Values from experiment

In the laboratory, Ni (chemical diffusion, 0-9 at% Mo, for Mo, 1273 to 1573 K) shows a diffusion prefactor D0 of 0.853 cm²/s.